Experimental results

compound & method & Young's modulus [GPa] \\
\hline
Be (hexagonal) & experiment & 292 \\
Ni0.51Ti0.49 (polycrystal, austenite, uniaxial loading, strain up to 0.001, 315 K) & experiment & 62.9 \\
C (Fd-3m, diamond, aggregate average) & experiment & 1140 \\
(ZrO2)0.9548(Y2O3)0.0452 (293 K) & experiment & 210 \\